{"formula": "CdSiAs2 (I-42d, chalcopyrite)", "source": "measured", "electron affinity [eV]": 3.9}
{"formula": "ZnGeAs2 (I-42d, chalcopyrite)", "source": "measured", "electron affinity [eV]": 4.2}
{"formula": "HfO2", "source": "measured", "electron affinity [eV]": 2.1}
{"formula": "SiC (P63mc, 4H, 300 K)", "source": "measured", "electron affinity [eV]": 3.6}
{"formula": "AlN (P63mc, wurtzite)", "source": "measured", "electron affinity [eV]": 2}
{"formula": "Cu2O (cubic, approximate value)", "source": "measured", "electron affinity [eV]": 3.1}
{"formula": "InSb (F-43m, zincblende, 298 K)", "source": "measured", "electron affinity [eV]": 4.6}
{"formula": "InP (vacuum-cleaved surface)", "source": "measured", "electron affinity [eV]": 4.4}